Reported measurements

## CdSe (zincblende, for Cd-Se)
Experimental results
bond length: 2.62 Å

## Mg3N2 (Ia-3, bixbyite, mean over 4 neighbours, for Mg-N)
Experimental results
bond length: 2.14 Å

## Mn2P2O7 (average, bridging O, for P-O)
Experimental results
bond length: 1.57 Å

## BN (hexagonal, intralayer distance, for B-N, in the basal plane)
Experimental results
bond length: 1.446 Å

## HoP5O14 (Pnma, average, 8-coordinate Ho, for Ho-O)
Experimental results
bond length: 2.32 Å

## KH (for K-H)
Experimental results
bond length: 2.86 Å

## Ti2Nb6O12 (mean, inner O ligand, for Nb-O)
Experimental results
bond length: 2.096 Å

## CaTiSiO5 (titanite, mean of four bonds, tetrahedral Si site, for Si-O)
Experimental results
bond length: 1.645 Å

## V7O13 (P-1, Magnéli phase, triclinic, V4-V6 sites, in chain, metallic phase, for V-V, 298 K)
Experimental results
bond length: 2.86 Å

## Ba0.985La0.01TiO3 (Ti-O2 bond, for Ti-O)
Experimental results
bond length: 1.999 Å

## ZnInF5(H2O)7 (P-1, triclinic, for In-O)
Experimental results
bond length: 2.15 Å

## ZnMoO4(H2O)2 (P21, mean, to water oxygens, for Zn-O)
Experimental results
bond length: 2.125 Å